Experimental results

| composition | melting point [K], experimental |
|---|---|
| ZnSe (approximate) | 1790 |
| Os (approximate) | 3298 |
| CoSb3 (Im-3, skutterudite, incongruent (peritectic)) | 1146 |
| Ar (solid, triple point) | 83.806 |